Reported measurements

- TiB2 (298 K): cohesive energy (experimental) 435 kcal/mol
- LiI: cohesive energy (experimental) 128 kcal/mol
- Ge (sublimation enthalpy to Ge atoms at 1150 K, 1150 K): cohesive energy (experimental) 89 kcal/mol
- Mn (heat of sublimation): cohesive energy (experimental) 67 kcal/mol